BaTiO3 (tetragonal, single-domain, constant stress (free), along c, 298 K) by measurement -> static permittivity 168
LiF (cubic, at 16.5 GHz) by measurement -> static permittivity 8.9
Ag2Mo2O7 (ceramic, microwave frequency, sintered at 460 °C) by measurement -> static permittivity 13.3
KNbO3 (mm2, eps33, unclamped, along c) by measurement -> static permittivity 44